Reported measurements

formula & method & quadrupole splitting [mm/s] \\
\hline
FeTe2 (precipitate phase in Fe,Te-doped Ge, for Fe, 298 K) & experiment & 0.51 \\
CuFe2O4 (powder, tetragonal spinel, B site, magnetic sextet, for Fe, 298 K) & experiment & 0.357 \\